Measured properties

Researchers measured Ti (1500 K) and found that its thermal conductivity is 24.5 W/(m K).

Researchers measured K1.52Sn2.96Bi7.52Se15 (polycrystal, approximate value, heavily self-doped n-type ingot, 298 K) and found that its thermal conductivity is 1.5 W/(m K).

Researchers measured ThC2 (1.07% free carbon, 298 K) and found that its thermal conductivity is 23.8 W/(m K).

Researchers measured MgSiO3 (ceramic, 3.2% porosity, 1200 K) and found that its thermal conductivity is 2.2 W/(m K).

Researchers measured Si3N4 (ceramic, hot-pressed with 1% MgO, typical value, 298 K) and found that its thermal conductivity is 30 W/(m K).

When CsBr (250 K) is measured, the thermal conductivity is 1 W/(m K).

Researchers measured SiO2 (low-quartz, average over crystal directions, 773 K) and found that its thermal conductivity is 3.5 W/(m K).

Researchers measured Ni and found that its thermal conductivity is 93 W/(m K).

When KGd(WO4)2 (C2/c, undoped, along m (optical indicatrix axis)) is measured, the thermal conductivity is 3 W/(m K).

Researchers measured UO2 (373 K) and found that its thermal conductivity is 10 W/(m K).

Researchers measured Bi (173 K) and found that its thermal conductivity is 11 W/(m K).

Researchers measured Sr8Al9Ga7Si30 (7e+20 carriers per cm³, type VIII clathrate, lattice part, 298 K) and found that its thermal conductivity is 2 W/(m K).

Researchers measured C (monolayer, graphene, approximate value, in the basal plane, 298 K) and found that its thermal conductivity is 3000 W/(m K).

When Si3N4 (ceramic, HIPed 1750 °C, 3.5 wt% Y2O3 additive, 298 K) is measured, the thermal conductivity is 72 W/(m K).

Researchers measured C (graphite, pyrolytic, in the basal plane, 1000 K) and found that its thermal conductivity is 534 W/(m K).

Researchers measured C60 (260 K) and found that its thermal conductivity is 0.4 W/(m K).

Researchers measured Cu12Sb4S13 (I-43m, tetrahedrite, lattice part, 670 K) and found that its thermal conductivity is 0.3 W/(m K).

Researchers measured Nd2Ce2O7 (Fm-3m, ceramic, fluorite, 92.7% dense, 973 K) and found that its thermal conductivity is 1.57 W/(m K).

Researchers measured Ca0.8Sr0.1Yb0.1MnO3 (polycrystal, 1000 K) and found that its thermal conductivity is 2 W/(m K).

Researchers measured WSi2 (ceramic, pressed and sintered, 298 K) and found that its thermal conductivity is 19 W/(m K).

Researchers measured Al64Cu20Co15Si1 (decagonal quasicrystal, in the basal plane, 298 K) and found that its thermal conductivity is 1.8 W/(m K).

Researchers measured TiNi (near-equiatomic alloy) and found that its thermal conductivity is 20.9 W/(m K).

Researchers measured LiIO3 (α, hexagonal, in the basal plane) and found that its thermal conductivity is 1.27 W/(m K).

Researchers measured ThO2 (300 K) and found that its thermal conductivity is 16.6 W/(m K).

Researchers measured Sb (773 K) and found that its thermal conductivity is 18.608 W/(m K).

Researchers measured Ge (diamond, 300 K) and found that its thermal conductivity is 62 W/(m K).

When W (673 K) is measured, the thermal conductivity is 132.6 W/(m K).

When TiN (cubic, 293 K) is measured, the thermal conductivity is 13.4 W/(m K).

When NbC0.759 (293 K) is measured, the thermal conductivity is 9.71 W/(m K).

Researchers measured GeTe (approximate, read from a figure, 100 K) and found that its thermal conductivity is 10 W/(m K).

When C (Fd-3m, diamond, type II, approximate, 298 K) is measured, the thermal conductivity is 2000 W/(m K).

When Sb (R-3m, rhombohedral, along c, 298 K) is measured, the thermal conductivity is 24 W/(m K).